Measured properties

composition, source, Curie temperature [K]
LiTbF4, experimental, 2.87
"BaFe12O19 (polycrystal, commercial hard magnet)", experimental, 742
Li0.75Fe2Sb0.25O4, experimental, 750
ZrFe2, experimental, 628
Fe76B24 (amorphous), experimental, 723
Nd0.5Sr0.5MnO3 (approximate; becomes charge-ordered antiferromagnetic insulator on further cooling), experimental, 250
Gd4Sb3 (anti D7_3), experimental, 260
Gd2Co7 (crystalline compound), experimental, 775
Sn0.95Co0.05O2 (dilute magnetic oxide), experimental, 650
"La0.7Sr0.3Mn0.8Cr0.2O3 (polycrystal, perovskite)", experimental, 286
"Pd3Fe (polycrystal, atomically ordered)", experimental, 540
"Ga0.995Mn0.005As (film, annealed epitaxial film, 70-200 nm thick)", experimental, 15
"La0.90Sr0.10MnO3 (16O sample, oxygen-excess O3+y (cation vacancies))", experimental, 302
"Fe2F5(H2O)2 (ferrimagnetic ordering, called Néel point)", experimental, 48.6
Ba2Ni2Fe12O22 (Y-type hexagonal ferrite), experimental, 663
"CeS1.457 (I-43d, Th3P4 type, broad maximum)", experimental, 3
GdCo2, experimental, 395
La0.5Ca0.3Na0.2MnO3, experimental, 279
BiMnO3, experimental, 100
"Y2.6Sm0.4Ga1.2Fe3.8O12 (Ia-3d, film, garnet, LPE film, nominal composition)", experimental, 398
Fe81Ga19 (approximate), experimental, 950
"Cu2MnSn (Fm-3m, Heusler)", experimental, 530
"Ho2Fe17C2.5 (P63/mmc, Th2Ni17 type, C content approximate)", experimental, 672
Ni, experimental, 631.4